Pu3S4 and KGaSnS4 have bandgaps of 0.5 and 2.1 eV, respectively.